Measured properties

formula	thermal conductivity (measured) [W/(m K)]
Y3Al5O12 (ceramic, garnet)	12
SiO2 (amorphous, vitreous silica, 298 K)	1.38